compound & method & cohesive energy [kcal/mol] \\
\hline
NdS2 & experiment & 347.6 \\
Ti (298 K) & experiment & 112 \\
V (heat of sublimation, 298 K) & experiment & 119 \\
Fe (heat of sublimation, 298 K) & experiment & 94 \\